Measured properties

## GdNi2B2C (incommensurate modulated, zero field)
Measured results
magnetic order: antiferromagnetic

## KMnF3 (powder, G-type)
Measured results
magnetic order: antiferromagnetic

## V2O3 (low-temperature semiconductor phase, doped with 1% Fe2O3)
Measured results
magnetic order: antiferromagnetic

## MnRh (P4/mmm, tetragonal CuAu (L1_0) type, 77 K)
Measured results
magnetic order: antiferromagnetic

## ErAs
Measured results
magnetic order: antiferromagnetic

## ErRh4B4 (below the reentrant temperature where superconductivity disappears)
Measured results
magnetic order: ferromagnetic

## FeCl2 (R-3m, metamagnet)
Measured results
magnetic order: antiferromagnetic

## Mn0.3Co0.7F2
Measured results
magnetic order: antiferromagnetic

## Dy2O2S (P-3m1)
Measured results
magnetic order: antiferromagnetic

## EuLiH3 (perovskite)
Measured results
magnetic order: ferromagnetic

## PrCu2Si2 (I4/mmm, ThCr2Si2 type)
Measured results
magnetic order: antiferromagnetic

## Fe7S8 (ordered NiAs type)
Measured results
magnetic order: ferrimagnetic